{"formula": "K3Co(CN)6 (298 K)", "source": "experimental", "density [g/cm³]": 1.9}
{"formula": "(NH4)2PdCl4 (P4/mmm, tetragonal)", "source": "experimental", "density [g/cm³]": 2.1}
{"formula": "Rb2S5 (288 K)", "source": "experimental", "density [g/cm³]": 2.6}
{"formula": "Tl2Te3 (Cc, monoclinic, X-ray density)", "source": "experimental", "density [g/cm³]": 8}
{"formula": "MgV2O4 (Fd-3m, magnesiocoulsonite, spinel, natural mineral)", "source": "experimental", "density [g/cm³]": 4.3}
{"formula": "H2O (ice I, 93 K)", "source": "experimental", "density [g/cm³]": 0.93}
{"formula": "Ba(UO2)2(PO4)2(H2O)6 (P4/nmm, meta-uranocircite II, tetragonal, X-ray density)", "source": "experimental", "density [g/cm³]": 4}
{"formula": "FeCO3 (siderite, specific gravity of mineral)", "source": "experimental", "density [g/cm³]": 3.8}
{"formula": "Cs4Sn5S12(H2O)2 (orthorhombic, calculated from X-ray cell)", "source": "experimental", "density [g/cm³]": 3.4}
{"formula": "Cr (given as specific gravity, 293 K)", "source": "experimental", "density [g/cm³]": 7.2}
{"formula": "FeCO3 (R-3c, calcite type)", "source": "experimental", "density [g/cm³]": 4}
{"formula": "Ga (α-Ga, 251 K)", "source": "experimental", "density [g/cm³]": 5.9}
{"formula": "ZrB12 (cubic)", "source": "experimental", "density [g/cm³]": 3.7}
{"formula": "Al(OH)3 (P21/c, gibbsite)", "source": "experimental", "density [g/cm³]": 2.4}
{"formula": "TlNO3 (288 to 298 K)", "source": "experimental", "density [g/cm³]": 5.5}
{"formula": "Co3(AsO4)2(H2O)8 (erythrite, natural mineral)", "source": "experimental", "density [g/cm³]": 3.1}